Experimental results

compound	cohesive energy (experimental) [kJ/mol]
C (graphite, heat of atomization)	718